Laboratory data

ThPt4Ge12 (polycrystal, filled skutterudite) | measured | superconducting temperature 4.62 K
Pt2Y (Fd-3m, C15) | measured | superconducting temperature 1.57 K
NbB (Bf) | measured | superconducting temperature 8.25 K
Bi2Sr2CaCu2O8 (Bi 2212) | measured | superconducting temperature 85 K
Hg (solid, isotopically enriched, average atomic mass 199.5) | measured | superconducting temperature 4.185 K
Ca3Al2O5Fe2P2 (I4/mmm, 32522 type, maximum Tc) | measured | superconducting temperature 16 K
GaV4 (Pm-3n, A15) | measured | superconducting temperature 10.1 K
YBa2Cu3O7 (film, zero resistance, layer in coated-conductor tape) | measured | superconducting temperature 89.8 K
Tl2Ba2CaCu2O8 (film, Tl-2212, sputtered precursor, thallinated, on MgO, SrTiO3 or CeO2/sapphire) | measured | superconducting temperature 100 K
BaPb0.7Bi0.3O3 (film, single-crystal film on (100) SrTiO3) | measured | superconducting temperature 10.5 K
Ti0.1675Zr0.1675Nb0.1675Ta0.1675V0.33 (Im-3m, film, bcc) | measured | superconducting temperature 4.4 K
ZrP1.25Se0.75 (P4/nmm, PbFCl type) | measured | superconducting temperature 6.31 K